Laboratory data

In the laboratory, CuAl6(PO4)4(OH)8(H2O)4 (turquoise) shows a density of 2.84 g/cm³. According to lab measurements, NaB15 (Imma, orthorhombic, calculated from crystal structure (X-ray density)) has a density of 2.428 g/cm³. According to lab measurements, InAs has a density of 5.666 g/cm³. According to lab measurements, Ag (annealed, 286 K) has a density of 10.304 g/cm³.